Eu (cubic) | measured | Néel temperature 91 K
ScMnO3 (P63cm, hexagonal) | measured | Néel temperature 120 K
Ce (β (hexagonal, α-La type)) | measured | Néel temperature 14 K
FeSn (P6/mmm, B35) | measured | Néel temperature 368 K
GdAlO3 | measured | Néel temperature 3.9 K
CoCO3 (R-3c, calcite) | measured | Néel temperature 18 K
Nd (hc stacking, hexagonal sites) | measured | Néel temperature 19 K
CaFeSi2O6 (pyroxene (hedenbergite)) | measured | Néel temperature 38 K
ErMnAl (Fd-3m, MgCu2 type) | measured | Néel temperature 15 K
EuSe (ferromagnetic below 2.8 K) | measured | Néel temperature 4.6 K
Sr2FeOsO6 (double perovskite, upper of two magnetic transitions) | measured | Néel temperature 140 K
Tb (hexagonal) | measured | Néel temperature 229 K
BiFeO3 (rhombohedrally distorted perovskite, approximate) | measured | Néel temperature 653 K
ErFe6Ge6 | measured | Néel temperature 470 K
Nd0.75Bi0.25MnO3 (Pnma, orthorhombic perovskite, from maximum of dχ'/dT; competing weak ferromagnetism) | measured | Néel temperature 64 K
ErMo6Se8 (Chevrel phase, complex magnetic structure) | measured | Néel temperature 1.1 K